formula & method & magnetic order \\
\hline
CrSBr (monolayer, FeOCl type) & experiment & ferromagnetic \\
Mn3Ga5 (tetragonal) & experiment & ferromagnetic \\
Mn0.55Al0.45 (polycrystal, body-centered tetragonal, metastable phase, aged at 400-700 C after quenching) & experiment & ferromagnetic \\
EuMnO3 (with weak parasitic ferromagnetism) & experiment & antiferromagnetic \\